Experiments find that Na (Im-3m, bcc, atomisation enthalpy at 298 K, 298 K) has a cohesive energy of 108 kJ/mol.
Experiments find that C (atomization enthalpy at 0 K, 0 K) has a cohesive energy of 711 kJ/mol.
Experiments find that U (sublimation enthalpy at 298 K, 298 K) has a cohesive energy of 533 kJ/mol.
Experiments find that La (atomisation enthalpy at 298 K, 298 K) has a cohesive energy of 402 kJ/mol.
Experiment gives Si (atomisation enthalpy at 298 K, from standard state, 298 K) a cohesive energy of 450 kJ/mol.
Experiment gives W (bcc, standard enthalpy of atomization, 298 K) a cohesive energy of 849 kJ/mol.
Experiments find that Cd (standard atomisation enthalpy at 298 K, 298 K) has a cohesive energy of 112 kJ/mol.
Experiment gives Co (sublimation enthalpy to atoms) a cohesive energy of 427 kJ/mol.